Experiments find that (ZrO2)0.97(Y2O3)0.03 (ceramic, tetragonal, pressureless sintered) has a Vickers hardness of 1280 kgf/mm². Experiment gives SiC (ceramic, 298 K) a Vickers hardness of 2550 kgf/mm². Experiments find that Th (polycrystal, 99.95% pure, iodide, annealed) has a Vickers hardness of 38 kgf/mm². Experiment gives LiF (literature value) a Vickers hardness of 102 kgf/mm². Experiment gives Co a Vickers hardness of 250 kgf/mm². Experiment gives NbB2 (load 0.05 kgf) a Vickers hardness of 2600 kgf/mm². Experiments find that VC (microhardness, 50 g load) has a Vickers hardness of 2800 kgf/mm². Experiments find that CoB (film, boride layer grown by boriding the metal) has a Vickers hardness of 1850 kgf/mm².